Reported measurements

| formula | bulk modulus [GPa], lab-measured |
|---|---|
| TiC (polycrystal, cubic, 293 K) | 242 |
| MgSiO3 (perovskite) | 264 |
| MgSiO3 (orthorhombic perovskite, Hill average from single-crystal moduli) | 246.4 |
| Cu (298 K) | 150 |
| Fe0.601Si0.399 (α (bcc), isothermal) | 214 |
| V2O3 (R-3c, α-Al2O3 type (trigonal), isothermal, Hill average, 273 K) | 165.79 |
| Tm (adiabatic, 293 K) | 45 |
| MgO (Fm-3m, periclase, adiabatic, Voigt-Reuss-Hill average, 298 K) | 162.8 |
| MgCO3 (R-3c, powder, magnesite, K0' = 4) | 103 |
| SiO2 (amorphous, fused silica, fibre, zero strain) | 33.4 |
| Mn (isothermal) | 131 |
| La2Zr2O7 (Fd-3m, pyrochlore, value for fully dense material, 298 K) | 171 |
| Ag | 99.67 |
| TiC | 254 |
| CaHPO4(H2O)2 | 55 |
| LiF | 62 |
| NaF (Fm-3m, NaCl structure) | 46.48 |
| Al | 70 |
| Mo (298 K) | 259.77 |
| MgAl2O4 (300 K) | 194 |
| Fe3Al2(SiO4)3 (almandite garnet, isothermal) | 175.7 |
| CaS (oldhamite, isothermal) | 56.7 |
| BN (hexagonal) | 36.7 |
| KF (Fm-3m, NaCl structure, 298 K) | 31.6 |
| NaCl (adiabatic, from single-crystal elastic constants, 298 K) | 24.7 |
| LiF | 65.4 |
| (Mg0.91Fe0.09)2SiO4 (ringwoodite, isothermal, converted from adiabatic, 298 K) | 187 |
| CaF2 (Fm-3m, CaF2 type) | 82 |
| NiCoFeCrPd (fcc, 3rd-order Birch-Murnaghan fit) | 168 |
| Na (298 K) | 6.4 |
| (Mg4Si4O12)0.58(Mg3Al2Si3O12)0.42 (powder, garnet, isothermal, fitted with K0'=1.6, 298 K) | 165 |
| TlBr (adiabatic) | 22.4 |